Task: give the experimental result for PbZr0.53Ti0.47O3 (ceramic, 2 at.% niobia-doped, above the Curie point).
Answer: linear thermal expansion coefficient 6.7 10⁻⁶/K

Task: give the experimental result for UO2 (Fm-3m, fluorite).
Answer: linear thermal expansion coefficient 10.1 10⁻⁶/K

Q: What linear thermal expansion coefficient has been measured for LiSrAlF6 (Cr-doped, along c, 298 K)?
A: -10 10⁻⁶/K.

Q: What linear thermal expansion coefficient has been measured for LiH (Fm-3m, NaCl type, 7Li isotope, 83 to 298 K)?
A: 19.8 10⁻⁶/K.

Task: give the experimental result for LiYF4 (Nd-doped, 1%, along a).
Answer: linear thermal expansion coefficient 13 10⁻⁶/K

Task: give the experimental result for Fe2O3 (hematite, 1273 K).
Answer: linear thermal expansion coefficient 12 10⁻⁶/K

Task: give the experimental result for Dy2(Pt(CN)4)3(H2O)21 (along c, 295 K).
Answer: linear thermal expansion coefficient 140 10⁻⁶/K

Q: What linear thermal expansion coefficient has been measured for Eu2O3 (cubic, 298 K)?
A: 8.5 10⁻⁶/K.

Task: give the experimental result for BeO (ceramic, 3-7% porosity, 1673 K).
Answer: linear thermal expansion coefficient 9.5 10⁻⁶/K

Q: What linear thermal expansion coefficient has been measured for Be3Al2Si6O18 (beryl, along c)?
A: -1.1 10⁻⁶/K.

Task: give the experimental result for VB2 (300 to 1300 K).
Answer: linear thermal expansion coefficient 7.6 10⁻⁶/K

Task: give the experimental result for Fe (drawn iron).
Answer: linear thermal expansion coefficient 12 10⁻⁶/K

Task: give the experimental result for Mg2SiO4 (Pnma, ceramic, forsterite, typical insulator ceramic, 298 to 573 K).
Answer: linear thermal expansion coefficient 10 10⁻⁶/K

Q: What linear thermal expansion coefficient has been measured for ThO2 (mean from room temperature to an upper limit between 1205 and 1580 C)?
A: 9 10⁻⁶/K.

Task: give the experimental result for LiZr2P3O12 (overall, not along one axis).
Answer: linear thermal expansion coefficient 2.11 10⁻⁶/K

Task: give the experimental result for Pu (Im-3m, epsilon, bcc, high-temperature phase, not at room temperature).
Answer: linear thermal expansion coefficient 36.5 10⁻⁶/K